The band gap of La4FeSb2S10 is 1.0 eV.

The band gap of Fe2B is 0 eV, as it is metallic.